Au (at 450 nm, 1273 K) | measured | reflectance 35 %
Al (at 1600 nm, polished surface, 298 K) | measured | reflectance 97 %
Ir (at 10600 nm) | measured | reflectance 97 %
Sb2Te3 (R-3m, at 580 nm, tellurantimony, R1, polished section, natural mineral) | measured | reflectance 65 %
Al2O3 (ceramic, at 1e+06 nm, at 300 GHz, partly sample-dependent) | measured | reflectance 27 %
Bi2Se3 (R-3m, at 580 nm, paraguanajuatite, R1, lower of two polarisations, natural mineral) | measured | reflectance 50.5 %
MnO2 (P42/mnm, at 600 nm, pyrolusite, unpolarised light, mean over natural mineral samples) | measured | reflectance 30.3 %
NiSb (at 546 nm, breithauptite, in air, polarised, higher principal reflectance R1) | measured | reflectance 48 %
MnS2 (hauerite, rounded value) | measured | reflectance 25 %
CaFe3Si2O8(OH) (at 640 nm, ilvaite, R1, minimum for polarised light) | measured | reflectance 5.2 %
FeAsS (P21/c, arsenopyrite, red light, greatest principal value) | measured | reflectance 50.74 %
RhNiAs (P4/nmm, at 650 nm, zaccariniite, Cu2Sb type, R2, natural grain) | measured | reflectance 53.3 %
Cu (at 5000 nm, polished mirror, 2.3 nm smoothness) | measured | reflectance 98.6 %
Ag2ZnSnS4 (at 640 nm, pirquitasite, R2, natural Fe-bearing grain) | measured | reflectance 21.3 %
CaF2 (Fm-3m, at 40000 nm, fluorite, polished surface) | measured | reflectance 61 %
Ta (at 500 nm, polished, near-normal incidence) | measured | reflectance 38 %
Ag (film, at 10000 nm, freshly evaporated opaque film) | measured | reflectance 99.5 %
Au (at 1060 nm, mainly polished surfaces, 298 K) | measured | reflectance 98 %
Cr (at 668 nm, polished bulk mirror) | measured | reflectance 64.4 %
GaP (at 10000 nm) | measured | reflectance 25 %
Eu (at 1600 nm, smooth surface, 298 K) | measured | reflectance 64 %
Be (polycrystal, at 10000 nm, hot moulded, bright polish, 0.19 um rms roughness, in vacuum, 298 K) | measured | reflectance 97.1 %
Pt (film, at 650 nm, freshly evaporated mirror coating) | measured | reflectance 76.4 %
Pd (film, at 1610 nm) | measured | reflectance 86.6 %